Reported measurements

TlCl (500 g load, along [110]) was studied experimentally, and its Knoop hardness equals 12.8 kgf/mm². TlBr0.4I0.6 (Pm-3m, CsCl type) was studied experimentally, and its Knoop hardness equals 40 kgf/mm². Fe3O4 (magnetite) was studied experimentally, and its Knoop hardness equals 514 kgf/mm². As measured, Ni (Fm-3m, (001) face, fcc, along [100]) is found to have a Knoop hardness of 105 kgf/mm².